Experimental results

LiNbO3 (at 600 nm, along c) by measurement -> refractive index 2.2
(H3O)4Ca2(UO2)2(PO4)4(H2O)5 (at 589 nm, pseudoautunite, greatest principal value) by measurement -> refractive index 1.6
CaB2Si2O8 (at 589 nm, danburite, mean index) by measurement -> refractive index 1.6
CaB2Si2O8 (at 589 nm, danburite, mean of principal indices) by measurement -> refractive index 1.6
Al2(SO4)(OH)4(H2O)5 (at 589 nm, meta-aluminite, least principal value) by measurement -> refractive index 1.5
ZnSO4(H2O)7 (P212121, at 589 nm, goslarite, greatest principal value) by measurement -> refractive index 1.5
MgF2 (polycrystal, at 3300 nm, hot-pressed, microcrystalline) by measurement -> refractive index 1.3
KNbO3 (at 1064.2 nm, orthorhombic, along c, 298 K) by measurement -> refractive index 2.1
NaAl3Si3O10(OH)2 (at 589 nm, paragonite, average for natural mineral, middle principal value) by measurement -> refractive index 1.6
Rh (at 8266 nm) by measurement -> refractive index 12
Ca3Al2(SiO4)3 (Ia-3d, at 589 nm, garnet, ideal end-member composition) by measurement -> refractive index 1.7
Ca2Zr(SiO3)4 (at 589 nm, greatest principal value) by measurement -> refractive index 1.7
LiB3O5 (Pna21, at 1079 nm, biaxial crystal) by measurement -> refractive index 1.6
TeO2 (at 671 nm, rhombic (tellurite), Li line, greatest principal value) by measurement -> refractive index 2.4
CaSO4 (at 589 nm, anhydrite, least principal value, 298 K) by measurement -> refractive index 1.6
Na3AlF6 (film, cryolite, nominal value for optical coatings) by measurement -> refractive index 1.3
SiC (at 589 nm, carborundum (uniaxial), along c) by measurement -> refractive index 2.7
CaPb3Al2Si10O24(OH)6 (at 589 nm, wickenburgite) by measurement -> refractive index 1.7
KReO4 (I41/a, at 589 nm, in the basal plane) by measurement -> refractive index 1.6
Mn7SbAsO12 (at 589 nm, manganostibite, single value) by measurement -> refractive index 1.9
SnO2 (at 589 nm, cassiterite) by measurement -> refractive index 2
Rb2Mg(SO4)2(H2O)6 (at 656.3 nm, monoclinic Tutton's salt, middle principal value) by measurement -> refractive index 1.5
Sb (film, at 11000 nm) by measurement -> refractive index 5.1
GaAs (at 5300 nm) by measurement -> refractive index 3.3
Ti (at 484 nm, 298 K) by measurement -> refractive index 1.8
KCo(NH3)2(NO2)4 (at 589 nm, middle principal value) by measurement -> refractive index 1.7
Fe2SiO4 (at 589 nm, fayalite, greatest principal value) by measurement -> refractive index 1.9
NaNO3 (at 589 nm, in the basal plane, 293 K) by measurement -> refractive index 1.6
CaSiO3 (at 589 nm, parawollastonite, natural, near-ideal composition, greatest principal value) by measurement -> refractive index 1.6
CuSeO3(H2O)2 (P21/c, at 589 nm, clinochalcomenite, greatest principal value) by measurement -> refractive index 1.8
NaH2AsO4(H2O)1 (at 589 nm, greatest principal value, 298 K) by measurement -> refractive index 1.6
Ca5(PO4)3F (P63/m, at 589 nm, fluorapatite, flux-grown, near stoichiometric, along c) by measurement -> refractive index 1.6